Table 1. Energy gap of some solids
Material	E_g (eV)
UPd₂Si₂	0
URuAl	0